Values from experiment

Experiments find that AgBr has a band gap of 2.8 eV.
Experiment gives FeSi2 (β, indirect, optical measurements, 298 K) a band gap of 0.8 eV.
Experiments find that VI3 (bulk) has a band gap of 0.6 eV.
Experiment gives GaN (300 K) a band gap of 3.4 eV.
Experiments find that ZnTe (F-43m, zincblende, direct, 300 K) has a band gap of 2.2 eV.
Experiment gives Fe2O3 (R-3c, hematite, direct) a band gap of 2.2 eV.
Experiment gives CdS (298 K) a band gap of 2.5 eV.
Experiment gives Sm2O3 a band gap of 5.0 eV.
Experiments find that Pb2NbO2(SeO3)2Cl (monoclinic) has a band gap of 3.7 eV.
Experiments find that CuInSe2 (I-42d, chalcopyrite) has a band gap of 1.0 eV.
Experiment gives SiC (P63mc, 4H, conduction band minimum labelled X, 2 K) a band gap of 3.3 eV.
Experiment gives InP (direct, 77 K) a band gap of 1.4 eV.
Experiments find that PbSe (thermal band gap, 300 K) has a band gap of 0.3 eV.
Experiments find that LiInTe2 (chalcopyrite) has a band gap of 1.5 eV.
Experiment gives Ag2O (film) a band gap of 1.4 eV.
Experiments find that GaAs (approximate value) has a band gap of 1.5 eV.
Experiment gives PbFe2Te4 a band gap of 0.6 eV.
Experiment gives SiO2 (amorphous, film, approximate, thermally grown on Si, electron photoemission) a band gap of 9.0 eV.
Experiment gives SiO2 (amorphous, film, thermally grown) a band gap of 9.1 eV.
Experiment gives PbTe (from intrinsic-range Hall data, p-type crystals, Hall coefficient vs temperature) a band gap of 0.3 eV.
Experiments find that Ho2Sn2Se7 has a band gap of 1.4 eV.
Experiment gives Ga2Se3 (defect zinc blende) a band gap of 2.0 eV.
Experiment gives Cu2ZnGeS4 (orthorhombic) a band gap of 2.0 eV.
Experiments find that SiC (P63mc, 4H, low temperature) has a band gap of 3.3 eV.
Experiments find that Tl2CdGeSe4 (tetragonal) has a band gap of 1.7 eV.
Experiments find that P (bulk form of phosphorene) has a band gap of 0.3 eV.
Experiment gives GaN (P63mc, film, wurtzite, from near-band-edge emission peak, n-type unintentionally doped, on sapphire, micro-photoluminescence, 298 K) a band gap of 3.4 eV.
Experiments find that AlN (P63mc, wurtzite, 300 K) has a band gap of 6.2 eV.
Experiments find that Si (linear extrapolation to 0 K from high-temperature intrinsic carrier concentration, Hall coefficient and conductivity, 0 K) has a band gap of 1.2 eV.
Experiments find that InAs0.05Sb0.95 (direct, optical absorption edge, 298 K) has a band gap of 0.1 eV.
Experiments find that SiC (P63mc, 4H) has a band gap of 3.3 eV.
Experiment gives PbTe (approximate) a band gap of 0.2 eV.